Measured properties

## Pt (Fm-3m, fcc)
Measured results
bulk modulus: 278 GPa

## NiO (trigonal, isothermal, Hill average, 296 K)
Measured results
bulk modulus: 170.99 GPa